Experimental results

Se (γ, hexagonal, 298 K) by measurement -> thermal conductivity 2.48 W/(m K)
Ga (along c, 80 K) by measurement -> thermal conductivity 20 W/(m K)
Al2O3 (ceramic, >99.9% pure, density 3.96-3.98 g/cm3, 298 K) by measurement -> thermal conductivity 38.9 W/(m K)
AlN (ceramic, commercial sintered substrate) by measurement -> thermal conductivity 220 W/(m K)
Bi (400 K) by measurement -> thermal conductivity 7.04 W/(m K)
Zr (1800 K) by measurement -> thermal conductivity 31.5 W/(m K)
SiO2 (amorphous, flame fused quartz (Type II)) by measurement -> thermal conductivity 1.38 W/(m K)
Zn (99.997%, annealed, 200 K) by measurement -> thermal conductivity 130 W/(m K)
Fe (273 K) by measurement -> thermal conductivity 76 W/(m K)
Fe0.65Ni0.35 by measurement -> thermal conductivity 10 W/(m K)
ZrO2 (ceramic, typical engineering ceramic) by measurement -> thermal conductivity 3 W/(m K)
Ru (P63/mmc, hcp) by measurement -> thermal conductivity 116 W/(m K)
SiC (ceramic, α, pressureless sintered, about 96-99% dense, with sintering additives) by measurement -> thermal conductivity 170 W/(m K)
Be (873 K) by measurement -> thermal conductivity 100 W/(m K)
Cs (purest specimen, impurity-limited, 20 K) by measurement -> thermal conductivity 61 W/(m K)
Ni3Al (1073 K) by measurement -> thermal conductivity 36.1 W/(m K)
TiNbAlC (1300 K) by measurement -> thermal conductivity 24 W/(m K)
B4C (ceramic, rhombohedral, technical-grade ceramic, approximate guide value, 293 K) by measurement -> thermal conductivity 29 W/(m K)
Ni (273 K) by measurement -> thermal conductivity 83.9 W/(m K)
BeO (ceramic, sintered, specific gravity 2.90, 673 K) by measurement -> thermal conductivity 83.7 W/(m K)
Y0.055Zr0.945O1.9725 (ceramic, 3% porosity, from diffusivity with assumed heat capacity, 473 K) by measurement -> thermal conductivity 2.3 W/(m K)
Pb14Ge28Se58 (amorphous, 298 K) by measurement -> thermal conductivity 0.362 W/(m K)
GaAs by measurement -> thermal conductivity 46.05 W/(m K)
W (typical value) by measurement -> thermal conductivity 190 W/(m K)
SiO2 (quartz, along c, 600 K) by measurement -> thermal conductivity 5 W/(m K)
Si3N4 (ceramic, β, hot-pressed without additives, porosity below 2%, 500 K) by measurement -> thermal conductivity 26 W/(m K)
Ag (>99.98% pure, 83 K) by measurement -> thermal conductivity 425.66 W/(m K)
CaCO3 (calcite, in the basal plane, 273 to 290 K) by measurement -> thermal conductivity 3.31 W/(m K)
Y (hcp, 293 K) by measurement -> thermal conductivity 15 W/(m K)
SiO2 (α-quartz, in the basal plane) by measurement -> thermal conductivity 6.5 W/(m K)
Ga (orthorhombic (oC8), 298 K) by measurement -> thermal conductivity 33.5 W/(m K)
Cd (along c, 150 K) by measurement -> thermal conductivity 86 W/(m K)